Experimental results

formula	unit cell (lab-measured)
AuCl3 (monoclinic)	a = 6.57 Å, b = 11.04 Å, c = 6.44 Å
Pb2MnTeO6 (cubic, small cell, half the edge of the 810 pm cell)	a = 4.04 Å